## Si (n-type Si, with PtSi, 298 K)
Measured results
Schottky barrier for electrons: 0.86 eV

## ZnO ((0001) face, remote oxygen plasma cleaned, ideality factor 1.17, with Au)
Measured results
Schottky barrier for electrons: 0.71 eV

## GaAs (n-type, with Cu)
Measured results
Schottky barrier for electrons: 1.08 eV

## GaAs (electroplated contact, with Cu)
Measured results
Schottky barrier for electrons: 0.86 eV

## SiC (P63mc, (000-1) face, 6H, n-type, C face, with Ti, 300 K)
Measured results
Schottky barrier for electrons: 1.03 eV

## GaAs ((100) face, n-type, 20 A Se interlayer, with Au)
Measured results
Schottky barrier for electrons: 0.96 eV

## Si (n-type, with Cu)
Measured results
Schottky barrier for electrons: 0.71 eV

## Si (n-type, typical value, with Pt)
Measured results
Schottky barrier for electrons: 0.85 eV

## GaAs ((100) face, 6e+16 carriers per cm³, n-type, Se-doped, clean oxide-free surface, with Ag, 298 K)
Measured results
Schottky barrier for electrons: 0.89 eV

## GaN (approximate, with Au)
Measured results
Schottky barrier for electrons: 1 eV

## GaAs ((100) face, 6.4e+16 carriers per cm³, n-type, electrodeposited Ru contact, unannealed, with Ru, 298 K)
Measured results
Schottky barrier for electrons: 1.15 eV

## GaAs (1e+16 carriers per cm³, n-type, electrodeposited contact on anodically etched surface, with Ni)
Measured results
Schottky barrier for electrons: 0.81 eV